Reported measurements

formula & method & unit cell \\
\hline
CaPtSi (P213, LaIrSi type) & experiment & a = 6.32 Å \\